{"formula": "Tl2O3", "source": "experimental", "cohesive energy [eV per atom]": 3.12}
{"formula": "AlN (wurtzite)", "source": "experimental", "cohesive energy [eV per atom]": 5.8}
{"formula": "Li (Im-3m, bcc, enthalpy of sublimation)", "source": "experimental", "cohesive energy [eV per atom]": 1.61}
{"formula": "Ag (Fm-3m, fcc, 298 K)", "source": "experimental", "cohesive energy [eV per atom]": 2.8}
{"formula": "Rh", "source": "experimental", "cohesive energy [eV per atom]": 5.752}
{"formula": "MnBr2", "source": "experimental", "cohesive energy [eV per atom]": 3.09}
{"formula": "Yb (0 K)", "source": "experimental", "cohesive energy [eV per atom]": 1.6}
{"formula": "Te (hexagonal)", "source": "experimental", "cohesive energy [eV per atom]": 2.19}